Researchers measured RbH2PO4 (small-signal, along c, 298 K) and found that its static permittivity is 22.
When NiSO4(H2O)6 (eps33, 298 K) is measured, the static permittivity is 6.8.
When (NH4)2SO4 (small alternating voltage, along b, 298 K) is measured, the static permittivity is 9.3.
Researchers measured KH2AsO4 (constant strain (clamped), in the basal plane) and found that its static permittivity is 53.
Researchers measured LiH (Fm-3m, NaCl type) and found that its static permittivity is 12.
When HfO2 (film, approximate value) is measured, the static permittivity is 20.
Researchers measured MgAl2O4 (ceramic, spinel, at 1 MHz) and found that its static permittivity is 8.3.
When Li2MnO3 (ceramic, microwave, sintered with barium copper borate aid at 930 C) is measured, the static permittivity is 11.9.
When Bi0.5Na0.5Ti0.99Mn0.01O3 (film, perovskite, at 100 kHz, sol-gel film on LaNiO3/Si, 298 K) is measured, the static permittivity is 374.
Researchers measured C (Fd-3m, polycrystal, diamond, CVD) and found that its static permittivity is 5.2.
When RbI (Fm-3m, NaCl structure, at 1.6 kHz, 298 K) is measured, the static permittivity is 4.69.
Researchers measured TiO2 (P42/mnm, film, rutile, sputtered film thicker than 1.0 um) and found that its static permittivity is 100.
Researchers measured Pb0.914La0.086(Zr0.65Ti0.35)0.9785O3 (ceramic, at 1 kHz, relaxor, stressed wafer with one side chemically reduced, 298 K) and found that its static permittivity is 3200.
When Sr5Ti4O13 (ceramic, at 1.9 GHz) is measured, the static permittivity is 99.8.
Researchers measured (Bi0.5Na0.5)0.94Ba0.06TiO3 (ceramic, perovskite, poled ceramic, along poling axis, constant stress, along c) and found that its static permittivity is 776.
Researchers measured AlN (film, c-axis oriented sputtered film, along c, 298 K) and found that its static permittivity is 10.17.